Laboratory data

Measurements on CsPbI3 (orthorhombic perovskite) yield a unit cell of b = 8.58 Å.

Measurements on Ho4GaSbS9 (orthorhombic) yield a unit cell of a = 13.43 Å, b = 13.76 Å, c = 13.95 Å.

Measurements on Cu3Al2 (P63/mmc, ε2) yield a unit cell of a = 4.15 Å, c = 5.06 Å.

By experiment, one obtains for Li2FeSiO4 (orthorhombic Cmma) a unit cell of a = 10.66 Å, b = 12.54 Å, c = 5.02 Å.